By experiment, one obtains for Mo6S3Br6 (297 K) a unit cell of a = 17.27 Å, b = 6.58 Å, c = 11.9 Å.

By experiment, one obtains for SiF4 a unit cell of a = 5.421 Å.

Measurements on C (graphite, 293 K) yield a unit cell of a = 2.461 Å, c = 6.701 Å.

By experiment, one obtains for K2CdFe(NO2)6 (J2_1 or related cubic structure) a unit cell of a = 10.17 Å.

Measurements on Tl2SeO4 (orthorhombic) yield a unit cell of a = 7.938 Å, b = 10.932 Å.

By experiment, one obtains for Cs2NaSmCl6 (Fm-3m, cubic elpasolite, 300 K) a unit cell of a = 10.834 Å.

Measurements on Ca8Mn10(SiO4)3(Si3O10)3(OH)10(H2O)4 (orientite, axes set with c near 9 A) yield a unit cell of a = 6.094 Å, b = 19.042 Å, c = 9.026 Å.

Measurements on SnS2 (grown by chlorine vapor transport, 730-680 C) yield a unit cell of a = 3.649 Å, c = 5.902 Å.

Measurements on Nb26W4O77 yield a unit cell of a = 29.74 Å, b = 3.824 Å, c = 25.97 Å.

By experiment, one obtains for Ba2ErIrO6 (P63/mmc, hexagonal BaTiO3 type) a unit cell of a = 5.91 Å, c = 14.6 Å.

By experiment, one obtains for La0.82Sr0.18MnO3 (powder, orthorhombic perovskite, Pbnm setting, 298 K) a unit cell of a = 5.537 Å, b = 5.502 Å, c = 7.785 Å.

Measurements on K8Ge44 (Pm-3n, type I clathrate, first reported as K8Ge46, composition later revised) yield a unit cell of a = 10.71 Å.

By experiment, one obtains for Al(OH)3 (nordstrandite) a unit cell of a = 6.148 Å, b = 6.936 Å, c = 5.074 Å.

By experiment, one obtains for TbP5O14 (type I) a unit cell of a = 12.91 Å, b = 8.887 Å, c = 8.728 Å.

Measurements on Na0.9Mo6O17 yield a unit cell of a = 9.591 Å, b = 5.518 Å, c = 12.983 Å.

Measurements on Ba0.99Eu0.01Al3Si4N9 (orthorhombic) yield a unit cell of a = 10.028 Å, b = 53.353 Å, c = 5.921 Å.

By experiment, one obtains for Bi2Sr2CaCu2O8 (orthorhombic Bi-2212) a unit cell of a = 5.407 Å.

By experiment, one obtains for (La0.19Sm0.21Dy0.21Er0.20Gd0.19)2O3 (Ia-3, powder, C-type bixbyite, annealed at 800 C, 21 nm crystallites, minor B-type present) a unit cell of a = 10.863 Å.

Measurements on MnO2 (P42/mnm, rutile (β), 298 K) yield a unit cell of c = 2.878 Å.

Measurements on In (f.c. tetragonal) yield a unit cell of a = 4.599 Å, c = 4.947 Å.

By experiment, one obtains for Y3Al5O12 a unit cell of a = 12 Å.

By experiment, one obtains for NH4I (Pm-3m, CsCl structure (modification II), 257 K) a unit cell of a = 4.335 Å.

Measurements on AgI (α (bcc iodine lattice), high-temperature phase, stable above 147 C) yield a unit cell of a = 5.06 Å.

Measurements on Al13Co4 (τ2-Al13Co4 (monoclinic)) yield a unit cell of a = 39.84 Å, b = 8.148 Å.